Measured properties

compound	bond length (experimental) [Å]
Mn0.98CoGe (P63/mmc, Ni2In type, for Co-Ge, 343 K)	2.4
SnO2 (rutile type, the other two bonds of the octahedron, for Sn-O)	2
Mn3GaC (polycrystal, cubic antiperovskite, for Mn-Mn, 300 K)	2.7
BN (graphite-like hexagonal layered, for B-N, in the basal plane)	1.4
Pt20Pu31 (I4/mcm, average over sites, for Pu-Pu)	3.6
YBa2Cu3O6 (P4/mmm, tetragonal, Cu(1)-O(1) bond, for Cu-O)	1.8
RbN3 (for Rb-N)	3.1
Yb3Fe5O12 (Ia-3d, garnet, shorter of two R-O distances, for Yb-O, 673 K)	2.3
Kr (Fm-3m, fcc, for Kr-Kr, 80 K)	4
Sr3AlO4F (I4/mcm, shortest Sr(2)-O, for Sr-O)	2.5
KAuF4 (for Au-F)	1.9
LiMoO2AsO4 (Pna21, shortest of six Li-O distances, for Li-O)	2
S (α (orthorhombic), for S-S)	2
S4N4H4 (Pnma, for S-N)	1.7
Ti (Im-3m, β, bcc, for Ti-Ti, 1173 K)	2.9
Zn(HSO4)2(H2SO4)2 (mean S-OH (protonated O) in H2SO4 groups, for S-O)	1.5
Sn5F6Br4 (mean over 4-coordinate Sn(II), for Sn-F)	2.2
PbF4 (shortest (terminal) of three M-X distances in the MX6 octahedron, for Pb-F)	1.9
NH4Cl (Fm-3m, NaCl type (B1), for N-Cl)	3.3
Fe3Al2Si3O12 (Ia-3d, garnet, X site, shorter of two sets of four, for Fe-O)	2.2
(NH4)2SO4 (Pna21, ferroelectric, N(1)-H(4), low temperature, for N-H)	1
Ag3SCN(NO3)2 (P-1, shortest Ag-N distance, error about 0.1 A, for Ag-N)	2.1
Sn (I41/amd, A5, for Sn-Sn, 298 K)	3
CrCl2(H2O)4 (average, for Cr-O)	2.1
LaMnO3 (Pnma, orthorhombic perovskite, Mn-O(II), long bond of distorted octahedron, for Mn-O, 4.2 K)	2.2
Ni24.25Co24.25Fe24.25Cr24.25Pd3 (Fm-3m, fcc, average nearest atomic pair distance, first-shell fit)	2.5
LiAlSiO4 (β-eucryptite, average apparent distance, for Si-O, 1040 K)	1.6
K2AgF4 (Cmce, α, layered perovskite, apical F, Cmca model, for Ag-F, 200 K)	2.1
LiYb(WO4)2 (P2/c, shortest of six distances, for Li-O)	2
GaF3 (for Ga-F)	1.9
KHCO3 (kalicine, mean of 8 K-O, for K-O)	2.8
Te (for Te-Te)	2.8